Experimental results

[experimental] Mg0.3Fe0.7SiO3 (clinohypersthene (clinopyroxene), mean of 7 bonds, M2 site, for Fe-O): bond length = 2.297 Å
[experimental] Si3N4 (for Si-N): bond length = 1.72 Å
[experimental] LiF (Fm-3m, NaCl structure, for Li-F, 973 K): bond length = 2.063 Å
[experimental] Zn0.3Sn0.7O2 (amorphous, film, for Zn-O): bond length = 2.01 Å
[experimental] Mg(AuF6)2 (P-4, powder, for Au-F): bond length = 1.86 Å
[experimental] Gd2SiO5 (RE Oxy A type, mean over SiO4 tetrahedron, for Si-O): bond length = 1.63 Å
[experimental] ICl2AlCl4 (monoclinic, terminal Cl in cation, for I-Cl): bond length = 2.275 Å
[experimental] FeSbS (P21/c, arsenopyrite type, shortest of three Fe-Sb bonds, for Fe-Sb): bond length = 2.547 Å
[experimental] SbI3 (monoclinic, middle of three inequivalent bonds, for Sb-I): bond length = 2.768 Å
[experimental] ZrSi2 (Cmcm, ZrSi2 type, for Zr-Si): bond length = 2.71 Å
[experimental] CuO (4 nearest neighbours, for Cu-O): bond length = 1.95 Å
[experimental] Be (P63/mmc, hcp, mean Be-Be distance, for Be-Be): bond length = 2.25 Å